Researchers measured (CaSO4)2(H2O) (at 589 nm, bassanite, greatest principal value) and found that its refractive index is 1.577. When NaAlSi3O8 (at 589 nm, albite, low-temperature modification, least principal value) is measured, the refractive index is 1.5286. Researchers measured CaCO3 (R-3c, at 1256 nm, calcite, along c, 291 K) and found that its refractive index is 1.4782. Researchers measured K2Al12O19 (at 589 nm, β-alumina, along c) and found that its refractive index is 1.66. Researchers measured Sb2S3 (film, at 550 nm) and found that its refractive index is 2.5. When Be3Al2Si6O18 (at 589 nm, beryl, emerald variety, in the basal plane) is measured, the refractive index is 1.583. Researchers measured SiO2 (amorphous, at 1.22364e+06 nm, fused silica, at 245 GHz) and found that its refractive index is 1.955. When CaSO4 (Cmcm, at 687 nm, anhydrite, Fraunhofer B line, middle principal value, 291 K) is measured, the refractive index is 1.5725. When (CaO)2(Al2O3)(H2O)8 (at 589 nm, β, in the basal plane) is measured, the refractive index is 1.52. When MnAl2Si2O6(OH)4 (at 589 nm, carpholite, mean refractive index) is measured, the refractive index is 1.63. When ZnS (infrared ATR material) is measured, the refractive index is 2.26. Researchers measured Mg2Al4Si3O10(OH)8 (at 589 nm, sudoite, optically negative sample, least principal value) and found that its refractive index is 1.569. When AlAs (at 980 nm) is measured, the refractive index is 2.95. Researchers measured Pb5Cl(AsO3)3 (at 589 nm, finnemanite, along c) and found that its refractive index is 2.285. When PbCu(AsO4)(OH) (at 589 nm, duftite, middle principal value) is measured, the refractive index is 2.06. When RbBr (at 2000 nm) is measured, the refractive index is 1.532. When Be2SiO4 (at 589 nm, phenakite, along c) is measured, the refractive index is 1.67. When U6O17(H2O)10 (at 589 nm, ianthinite, greatest principal value) is measured, the refractive index is 1.92. When Gd2(MoO4)3 (Pba2, approximate, 3% Nd-doped laser crystal) is measured, the refractive index is 1.848. When Mg7Si8O22F2 (at 589 nm, least principal value) is measured, the refractive index is 1.583. Researchers measured Al2O3 (amorphous, film) and found that its refractive index is 1.6. When UO4(H2O)4 (at 589 nm, least principal value) is measured, the refractive index is 1.533. When BaF2 (at 1010 nm) is measured, the refractive index is 1.468. When CuCl (at 750 nm, cubic, 298 K) is measured, the refractive index is 1.9391.